Experimental results

According to lab measurements, Bi2Se (incongruent) has a melting point of 741 K. According to lab measurements, CsSb has a melting point of 856 K. According to lab measurements, YAlO3 (perovskite) has a melting point of 2223 K. In the laboratory, VN (Fm-3m, rock-salt) shows a melting point of 2320 K. In the laboratory, NbCl5 (polycrystal) shows a melting point of 478.9 K. According to lab measurements, HNO3 (monoclinic) has a melting point of 231.6 K. In the laboratory, Al2Se3 (P63mc, wurtzite) shows a melting point of 1250 K. According to lab measurements, HoZn2 (orthorhombic) has a melting point of 1332 K. According to lab measurements, Ti (commercially pure) has a melting point of 1922 K. According to lab measurements, Sr has a melting point of 1040 K. According to lab measurements, Np (Im-3m, γ) has a melting point of 910 K. According to lab measurements, Ca2ZnSi2O7 has a melting point of 1700 K. In the laboratory, Tb3Ga5O12 shows a melting point of 1983 K. According to lab measurements, InSe (hexagonal) has a melting point of 888 K. According to lab measurements, Mo2C (hexagonal) has a melting point of 2795 K. According to lab measurements, Cu (Fm-3m, fcc) has a melting point of 1356 K. According to lab measurements, CaSiO3 (triclinic) has a melting point of 1810 K. In the laboratory, Si (Fd-3m, diamond) shows a melting point of 1687 K. In the laboratory, Na5Al3F14 (P4/mnc, chiolite, incongruent) shows a melting point of 1010 K. According to lab measurements, Pb0.8Sn0.2Te (Fm-3m, NaCl type, liquidus) has a melting point of 1178 K. In the laboratory, O2 (cubic) shows a melting point of 54.7 K. In the laboratory, FeSb2 (incongruent, peritectic) shows a melting point of 1011 K. In the laboratory, Al(BrO3)3(H2O)9 shows a melting point of 335.15 K. According to lab measurements, Ca2P2O7 (monoclinic) has a melting point of 1631 K. In the laboratory, P4 (molecular P4 crystal) shows a melting point of 317.2 K. According to lab measurements, Cu2GeS3 (high-temperature phase) has a melting point of 1210 K. In the laboratory, CrCl2 (orthorhombic) shows a melting point of 1097 K. In the laboratory, Pb2SiO4 (β) shows a melting point of 1018 K. In the laboratory, CaZrO3 shows a melting point of 2611 K. In the laboratory, ZnSnP2 shows a melting point of 1200 K. In the laboratory, Mo2B shows a melting point of 2553 K. According to lab measurements, Al(PO3)3 has a melting point of 1693 K.